Experimental results

[measured] Ni (purity above 98%): resistivity = 7 μΩ cm
[measured] LaNiO3 (film, approximate; (100)-oriented sputtered film, 200 nm thick, annealed in O2 at 600 C): resistivity = 500 μΩ cm
[measured] Ag0.883Mg0.117 (2.91 wt% Mg, 298 K): resistivity = 6.3 μΩ cm
[measured] Bi2Sr2CaCu2O8 (Bi-2212, annealed at 745 C in 0.3 mbar O2, 300 K): resistivity = 394 μΩ cm
[measured] Nb2C (hcp, 298 K): resistivity = 65 μΩ cm
[measured] Tc (293 K): resistivity = 14 μΩ cm
[measured] Ni (listed as dc conductivity, 298 K): resistivity = 6.9 μΩ cm
[measured] Ti (295 K): resistivity = 43 μΩ cm
[measured] Hf (polycrystal, α, iodide-process Hf, up to 1.5% Zr, 300 K): resistivity = 39 μΩ cm
[measured] Au0.087Pd0.913 (15 wt% Au, 300 K): resistivity = 16 μΩ cm
[measured] Mg (P63/mmc, hcp, in the basal plane, 273 K): resistivity = 4.2 μΩ cm
[measured] MgCu2 (alloy with 16.05 wt% Mg, 298 K): resistivity = 5.6 μΩ cm
[measured] Na: resistivity = 4.3 μΩ cm
[measured] Pd (given as conductivity, 513 K): resistivity = 19 μΩ cm
[measured] Ag (conductivity, 99.98% pure, 293 K): resistivity = 1.6 μΩ cm
[measured] Au (intrinsic part, residual resistivity subtracted, 273.2 K): resistivity = 2 μΩ cm